Values from experiment

Task: give the experimental result for Ni (Fm-3m, fcc).
Answer: shear modulus 75.8 GPa

Task: give the experimental result for SiC (ceramic, alpha, sintered, >98 wt% SiC, bulk density 3.14-3.18 g/cm3, 298 K).
Answer: shear modulus 178 GPa